Experimental results

formula & method & unit cell \\
\hline
(La0.925Ba0.075)2CuO4 (orthorhombic) & experiment & b = 3.803 Å \\
LiAl(NH2)4 (monoclinic, P21/n setting) & experiment & a = 9.478 Å, b = 7.351 Å, c = 7.398 Å \\